compound	core-level binding energy (experimental) [eV]
Ag0.75Au0.25 (4d3/2, for Au)	353.1
ZrO2 (powder, O 1s, lattice oxygen, catalyst support sample P, for O)	529.7
TiO2 (film, Ti 2p1/2, fitted component of mixed oxynitrided surface layer, for Ti)	464.16
Bi (5p3/2, for Bi)	92.6
K3Cr(CN)6 (2p3/2, for Cr)	577
Hf (3d3/2, for Hf)	1716.4
Mg3Bi2 (1s, relative to Fermi level, for Mg)	1303.9
MgSeO4 (2p, for Mg)	51.1
Dy (4s, multiplet split, for Dy)	414.2
BN (powder, hexagonal, 1s, bulk powder before exfoliation, for B)	190.7
K2TiF6 (2p3/2, for Ti)	464
Sm (4d, unresolved, for Sm)	130
Sn (4d3/2, for Sn)	25
P (red, 2p3/2, for P)	130.2
Zn0.96Mn0.04O (P63mc, polycrystal, wurtzite, 2p3/2, Mn4+ component, for Mn)	645
MnF2 (F 1s, for F)	685.5
FeOOH (Fe 2p3/2, component in corrosion layer on steel, chloride solution, for Fe)	711.9
ZnO (powder, hexagonal, O 1s, lowest-energy fitted component, assigned to lattice O2-, for O)	529.6
ZnO (1s, for O)	530.2
GeO2 (1s, C 1s set at 284.9 eV, for O)	531.2
CdF2 (3d5/2, for Cd)	405.8
Sm2O3 (3d5/2, for Sm)	1085.3
TeO2 (film, Te 3d5/2, sputter-cleaned, for Te)	576.2
NiO (1s, for O)	530